Experimental results

By experiment, one obtains for Fe (Im-3m, bcc, 298 K) an elastic constant C44 of 116.5 GPa.
By experiment, one obtains for Zn (P63/mmc, hcp, 500 K) an elastic constant C44 of 32.61 GPa.
By experiment, one obtains for Al2O3 (sapphire) an elastic constant C44 of 145 GPa.
Measurements on K (adiabatic, 298 K) yield an elastic constant C44 of 1.88 GPa.
By experiment, one obtains for GaN (P63mc, wurtzite, 300 K) an elastic constant C44 of 94 GPa.
By experiment, one obtains for C (diamond) an elastic constant C44 of 580 GPa.
By experiment, one obtains for Y (P63/mmc, hcp, 350 K) an elastic constant C44 of 23.82 GPa.
Measurements on Ag (Fm-3m, fcc, 800 K) yield an elastic constant C44 of 36.9 GPa.
By experiment, one obtains for Ti0.47V0.53 (Im-3m, bcc, 300 K) an elastic constant C44 of 41.3 GPa.
By experiment, one obtains for NaCl an elastic constant C44 of 13.27 GPa.
Measurements on MgO (Fm-3m, rock salt, 293 K) yield an elastic constant C44 of 155.7 GPa.
By experiment, one obtains for Na (210 K) an elastic constant C44 of 4.9 GPa.